Experimental results

compound, source, diffusion prefactor D0 [cm²/s]
"Si (nominally undoped, intrinsic at measurement temperatures, for H)", measured, 0.0094
"Ca0.16Zr0.84O1.84 (16 mol% CaO, for Ca)", measured, 3.65
"Si (for In, along [111], 1378 to 1633 K)", measured, 16.5
"GaAs (F-43m, zincblende, for Li)", measured, 0.53
"Co0.0003Ni0.9997 (polycrystal, contains 0.1-0.2 Mg, for Co, 1423 to 1663 K)", measured, 1.11
"Mo (for C, 493 to 543 K)", measured, 0.002
"FeO (iron-deficient, 53.0 at% O, for Fe, 1073 to 1383 K)", measured, 0.031
"Ge (for Sb, 873 to 1123 K)", measured, 4
"Ti (α, for C, 1009 to 1108 K)", measured, 5.06
"CaWO4 (for Ca, 1393 to 1683 K)", measured, 0.004
Ag0.56Au0.44 (for Ag), measured, 0.205
"KCl (ion implanted, for Kr, 523 to 773 K)", measured, 1000000